By experiment, one obtains for Si (for Sb, 1573 K) a solid solubility of 5.3e+19 per cm³. Measurements on Si (electrically active limit, from carrier concentration, for As, 1173 K) yield a solid solubility of 2.8e+20 per cm³. Measurements on Si (intrinsic Si, equilibrium with liquid phase, for Au, 1573 K) yield a solid solubility of 1.6e+17 per cm³. Measurements on Si (intrinsic Si, for Co, 1573 K) yield a solid solubility of 3.3e+16 per cm³. Measurements on Si (for Cr, 1373 K) yield a solid solubility of 3e+14 per cm³. Measurements on Si (for P, 1173 K) yield a solid solubility of 5.5e+20 per cm³. Measurements on Ge (maximum, for Fe) yield a solid solubility of 1.5e+15 per cm³. Measurements on InAs (co-doping, Zn/Se = 1:3, for Zn + Se, 1173 K) yield a solid solubility of 1.12e+21 per cm³. By experiment, one obtains for Ge (maximum, for Ag) a solid solubility of 9e+14 per cm³. Measurements on SiC (growth on (000-1) face, for B, 2573 K) yield a solid solubility of 2.5e+20 per cm³. Measurements on SiC (solubility limit, for Sc) yield a solid solubility of 3.2e+17 per cm³. By experiment, one obtains for Si (maximum, for Bi, 1598 K) a solid solubility of 8e+17 per cm³.